- In2S3 (film, direct, Se-doped, Se ratio 0.02, Tauc plot, 298 K): optical gap (measured) 1.8 eV
- SnS (P213, film, cubic): optical gap (measured) 1.8 eV